{"formula": "Y2Si2O7 (β, theoretical (X-ray) density)", "source": "measured", "density [g/cm³]": 4.02}
{"formula": "NaAlSiO4 (low nepheline, hexagonal, 293 K)", "source": "measured", "density [g/cm³]": 2.62}